Experimental results

According to lab measurements, In2O3 (for O) has an interstitial migration energy of 166 kJ/mol.